Experimental results

As measured, Ni3Sn4 (Ni3Sn4 type, in Ni-P-Sn sample annealed at 200 °C) is found to have a unit cell of c = 5.22 Å. Ga(B2P2O7(OH)5) (monoclinic) was studied experimentally, and its unit cell equals a = 17.64 Å, b = 6.707 Å, c = 6.995 Å. As measured, Ca2Pt3Ga (R-3m, Y2Rh3Ge type, 298 K) is found to have a unit cell of a = 5.576 Å, c = 12.388 Å. As measured, Mg0.1Mn0.9Se (Fm-3m, NaCl type) is found to have a unit cell of a = 5.463 Å. PrFe0.75Mo0.25O3 (orthorhombic) was studied experimentally, and its unit cell equals a = 5.488 Å, b = 5.613 Å, c = 7.902 Å. As measured, Ca2Al0.57Fe1.43O5 (orthorhombic) is found to have a unit cell of a = 5.588 Å, b = 14.61 Å, c = 5.38 Å. Ag was studied experimentally, and its unit cell equals a = 4.08 Å. As measured, BaFe12O19 (P63/mmc, magnetoplumbite (M-type), 298 K) is found to have a unit cell of a = 5.876 Å, c = 23.17 Å. Mg3N2 (body-centred cubic) was studied experimentally, and its unit cell equals a = 9.93 Å. As measured, CsSb (orthorhombic) is found to have a unit cell of a = 7.575 Å, b = 7.345 Å, c = 13.273 Å. Na2HPO4(H2O) was studied experimentally, and its unit cell equals a = 5.565 Å, b = 7.949 Å, c = 5.735 Å. As measured, Cu1.4Fe1.6O3.6F0.4 (Fd-3m, spinel) is found to have a unit cell of a = 8.419 Å.